Values from experiment

ZrO2 (tetragonal, high-temperature phase) was studied experimentally, and its unit cell equals a = 5.074 Å, c = 5.188 Å. As measured, Mg0.75Mn0.25Fe2O4 (quenched from 1400 C) is found to have a unit cell of a = 8.424 Å. As measured, LaAlO3 (rhombohedrally distorted perovskite, pseudo-cubic cell) is found to have a unit cell of a = 3.79 Å. As measured, SrTiO3 (perovskite) is found to have a unit cell of a = 3.9 Å. As measured, Ba2YCu3O6 (P4/mmm, powder, tetragonal) is found to have a unit cell of a = 3.857 Å, c = 11.819 Å. PdTe2 (P-3m1, Cd(OH)2 (C6) type) was studied experimentally, and its unit cell equals a = 4.028 Å. SrTiO3 (film, laser-ablated strained film on (100) MgO, annealed 1100 °C in oxygen) was studied experimentally, and its unit cell equals a = 3.899 Å, b = 3.902 Å, c = 3.909 Å. As measured, CaB4O7 (monoclinic) is found to have a unit cell of a = 12.264 Å, b = 9.895 Å, c = 7.796 Å. Ca0.75Sr0.25C2O4(H2O) (powder, whewellite) was studied experimentally, and its unit cell equals a = 6.333 Å, b = 14.769 Å, c = 10.258 Å. As measured, KCaCl3 (chlorocalcite) is found to have a unit cell of a = 7.551 Å, b = 10.42 Å, c = 7.251 Å. As measured, NaCl (Fm-3m, rocksalt (B1), possibly corrected for zero-point motion) is found to have a unit cell of a = 5.6 Å. Mg0.1Ni0.3Zn0.6Fe2O4 (Fd-3m, powder, spinel, 298 K) was studied experimentally, and its unit cell equals a = 8.405 Å. As measured, Ga3PO7 (trigonal) is found to have a unit cell of a = 7.885 Å, c = 6.727 Å. As measured, PbAl3(AsO4)(SO4)(OH)6 (hidalgoite, rhombohedral) is found to have a unit cell of c = 17.097 Å. As measured, PbEr3C (Pm-3m, cubic antiperovskite) is found to have a unit cell of a = 4.817 Å. As measured, TbCu2In (Fm-3m, MnCu2Al type) is found to have a unit cell of a = 6.615 Å. Bi2O3 (ceramic, δ, cubic, phase in ZnO varistor, containing dissolved Zn and Sb) was studied experimentally, and its unit cell equals a = 5.48 Å. As measured, NaNdO2 (tetragonal α-LiFeO2 structure) is found to have a unit cell of a = 4.741 Å, c = 10.862 Å. As measured, RuAsSb (loellingite, 298 K) is found to have a unit cell of a = 5.76 Å, b = 6.48 Å, c = 3.1 Å. As measured, SiAs (GaTe type, monoclinic) is found to have a unit cell of c = 9.53 Å. Cs2Mo6S6 (P63/m) was studied experimentally, and its unit cell equals a = 9.269 Å. PdBi (P63/mmc, sobolevskite) was studied experimentally, and its unit cell equals a = 4.23 Å, c = 5.69 Å. CuAl2 (θ′ (tetragonal transition phase), metastable precipitate in aged Al-4Cu alloy, nominal composition) was studied experimentally, and its unit cell equals a = 4.04 Å, c = 5.8 Å. Ca0.4Ba0.6Fe11.7La0.3O19 (P63/mmc, ceramic, magnetoplumbite) was studied experimentally, and its unit cell equals a = 5.903 Å, c = 23.091 Å.